Experimental results

NiCl2 by measurement -> melting point 1281 K
Na2W4O13 (triclinic, incongruent) by measurement -> melting point 1108 K
TiC (face-centered cubic, congruent, maximum, at about 44 at.% C) by measurement -> melting point 3340 K
TlCl (cubic) by measurement -> melting point 704 K
Sn (I41/amd, β (tetragonal)) by measurement -> melting point 508 K
Zn (IPTS-68 scale, freezing point at 1 atm) by measurement -> melting point 692.73 K
PBr3 by measurement -> melting point 231.5 K
Al2O3 (approximate) by measurement -> melting point 2323 K